Values from experiment

composition & method & mean surface energy [J/m²] \\
\hline
NaCl (powder, finely divided; assumes solid-vapour tension at saturation equals solid-liquid tension from solubility) & experiment & 0.227 \\
Cu (fcc) & experiment & 1.7 \\